Laboratory data

Ag (for Fe, 1073 to 1205 K) | experimental | activation energy of diffusion 49 kcal/mol
NaCl (halite, via Cl vacancies, approximate, for Cl) | experimental | activation energy of diffusion 48 kcal/mol
Mo (self-diffusion, for Mo) | experimental | activation energy of diffusion 115 kcal/mol
Li (Im-3m, bcc, for Au, 318 to 423 K) | experimental | activation energy of diffusion 11 kcal/mol
V (self-diffusion, high-temperature data, for V) | experimental | activation energy of diffusion 91.5 kcal/mol
NaCl (high-temperature branch, above 550 C, for Na) | experimental | activation energy of diffusion 41.4 kcal/mol
Al0.508Ni0.492 (polycrystal, for Ni, 1273 to 1623 K) | experimental | activation energy of diffusion 65.9 kcal/mol
Ag0.75Pd0.25 (for Ag) | experimental | activation energy of diffusion 59.7 kcal/mol
Mo (Mo solid solution, interdiffusion in Mo-rich solid solution, from two temperatures, for Zr, 1923 to 2106 K) | experimental | activation energy of diffusion 107.3 kcal/mol
ThO2 (for O) | experimental | activation energy of diffusion 49.9 kcal/mol
WS2 (film, hexagonal, in sulfide scale grown on W, for W, 973 to 1473 K) | experimental | activation energy of diffusion 9.2 kcal/mol
Si (for Si, 1498 to 1673 K) | experimental | activation energy of diffusion 110 kcal/mol